Reported measurements

- In(PO3)3 (monoclinic, cell with b = 1958.1 pm): unit cell (experimental) a = 10.876 Å
- Ni3Sn2 (room-temperature orthorhombic, 298 K): unit cell (experimental) a = 7.124 Å, b = 5.195 Å, c = 8.152 Å
- Co(ClO4)2(H2O)6 (pseudo-hexagonal cell): unit cell (experimental) a = 15.52 Å, c = 5.26 Å
- LiMn2O4 (Fd-3m, spinel, 298 K): unit cell (experimental) a = 8.246 Å
- BaNb2O6 (monoclinic): unit cell (experimental) a = 3.952 Å, b = 6.049 Å, c = 10.434 Å
- Ce2(SO4)3 (β, monoclinic, B2/b setting, unique axis c): unit cell (experimental) a = 21.92 Å, b = 7.033 Å, c = 6.765 Å
- KMgF3 (E2_1 (perovskite type), listed as cubic): unit cell (experimental) a = 4.01 Å
- PdSb2 (Pa-3, C2 (pyrite type)): unit cell (experimental) a = 6.44 Å
- ZrSi2 (orthorhombic): unit cell (experimental) c = 3.66 Å
- Ca9(UO2)4(CO3)13(H2O)28 (markeyite): unit cell (experimental) a = 17.969 Å, b = 18.471 Å, c = 10.114 Å
- PuOF (Fm-3m, CaF2 type (C1), structure only similar to CaF2 type): unit cell (experimental) a = 5.7 Å
- BaTiSi3O9 (benitoite): unit cell (experimental) a = 6.61 Å, c = 9.73 Å
- Fe24AlO6(PO4)17(OH)12(H2O)75 (cacoxenite): unit cell (experimental) a = 27.559 Å, c = 10.55 Å
- Sm3Ni13B2 (P6/mmm, 298 K): unit cell (experimental) c = 10.968 Å
- NbAs2 (NbAs2 type): unit cell (experimental) a = 9.357 Å, b = 3.382 Å, c = 7.792 Å
- Ag3AuSe2 (β (low-temperature, cI48)): unit cell (experimental) a = 9.95 Å